Measured properties

| compound | density [g/cm³], measured |
|---|---|
| Ni (fcc) | 8.85 |